Values from experiment

When Fe2O3 (R-3c, hematite, bulk, for Fe, 80 K) is measured, the hyperfine field is 54.2 T.
When CoFe2O4 (Fd-3m, spinel, A site, quenched sample, for Fe, 298 K) is measured, the hyperfine field is 49.9 T.
Researchers measured Fe3O4 (Fd-3m, powder, magnetite, spinel, octahedral B site, Fe2+ and Fe3+; steam generator corrosion product, sample L754, for Fe) and found that its hyperfine field is 45.9 T.
When Y3Fe5O12 (Ia-3d, garnet, a site, at liquid air temperature, for Fe) is measured, the hyperfine field is 54 T.
When Fe4SiO5(OH)4 (cronstedtite, octahedral Fe3+ site, for Fe, 4 K) is measured, the hyperfine field is 46.7 T.
Researchers measured Fe80B20 (amorphous, mean of distribution, metallic glass, for Fe, 298 K) and found that its hyperfine field is 25.4 T.
Researchers measured Tb3Fe27Cr2 (polycrystal, average over Fe sites, for Fe, 4.2 K) and found that its hyperfine field is 26.7 T.
Researchers measured SmCo2Fe2B (6i site, for Fe, 298 K) and found that its hyperfine field is 16.65 T.
When CuFe2O4 (spinel, B-site, for Fe, 298 K) is measured, the hyperfine field is 52 T.
When Fe (bulk substitutional lattice site, field opposite to magnetisation, for Fe, 4 K) is measured, the hyperfine field is 33.3 T.
Researchers measured Fe2B (crystalline, for Fe, 298 K) and found that its hyperfine field is 24.2 T.
When FeOOH (goethite, literature value, compared with 4.2 K data, for Fe) is measured, the hyperfine field is 49.2 T.
Researchers measured Fe2.12Mg0.81O4 (powder, maghemite, tetrahedral A site, for Fe, 20 K) and found that its hyperfine field is 50.9 T.
When YFeO3 (powder, orthorhombic perovskite, octahedral site, for Fe, 300 K) is measured, the hyperfine field is 50.1 T.
When La2Fe14B (4g site, for La, NMR, 4.2 K) is measured, the hyperfine field is 44.1 T.
Researchers measured SrFeO3 (cubic perovskite, for Fe, 4 K) and found that its hyperfine field is 33.1 T.
Researchers measured GdFe2 (for Fe) and found that its hyperfine field is 23 T.
When Eu3Fe5O12 (garnet, tetrahedral d site, for Fe, 295 K) is measured, the hyperfine field is 40.2 T.
When NiFe2O4 (Fd-3m, inverse spinel, A site (tetrahedral), bulk, for Fe, 4.2 K) is measured, the hyperfine field is 50.6 T.
When Fe3O4 (powder, magnetite, B (octahedral) site; slightly oxidized, about Fe2.94O4, for Fe, 298 K) is measured, the hyperfine field is 45.786 T.
Researchers measured Fe1.7Ti0.3O3 (ilmenite-hematite solid solution, second of two sextets, mixed Fe2+/Fe3+, for Fe, 298 K) and found that its hyperfine field is 47.6 T.
When FeOOH (feroxyhite (δ'), smaller-field sextet of two, for Fe, 4.2 K) is measured, the hyperfine field is 50.8 T.
Researchers measured Fe2.977O4 (powder, magnetite, octahedral Fe2.5+ site, cation-deficient, for Fe, 623 K) and found that its hyperfine field is 34.6 T.
Researchers measured Au2Mn (body-centred tetragonal, for Au, 4.2 K) and found that its hyperfine field is 157 T.
When Fe2.1Mn0.9Al (fct disordered, average of field distribution; sample also contains L21 phase, for Fe, 80 K) is measured, the hyperfine field is 18.1 T.
When ErRh4B4 (dilute nonmagnetic 57Fe impurity site, no applied field, for Fe, 0.38 K) is measured, the hyperfine field is 0.49 T.
Researchers measured Pr2Fe17 (R-3m, Th2Zn17 type, 18h site, first of two inequivalent sextets, for Fe, 225 K) and found that its hyperfine field is 19.9 T.
Researchers measured Fe65Si35 (powder, bcc, mean of distribution, mechanically alloyed 50 h, nanocrystalline, for Fe, 298 K) and found that its hyperfine field is 15.5 T.
When Fe0.72Al0.18Si0.1 (powder, bcc disordered, mean of distribution, mechanically alloyed 12 h, nanocrystalline, for Fe) is measured, the hyperfine field is 24.8 T.
Researchers measured Y3Fe5O12 (Ia-3d, powder, garnet, octahedral 16(a) site, for Fe, 298 K) and found that its hyperfine field is 48.9 T.
Researchers measured Fe0.94Si0.06 (Fe with 3 Si nearest neighbours, mechanically polished surface, for Fe, 298 K) and found that its hyperfine field is 23 T.
When Fe47Pd53 (P4/mmm, film, L1_0, ordered L1_0 component of partially ordered film, approximate average of distribution, for Fe) is measured, the hyperfine field is 27 T.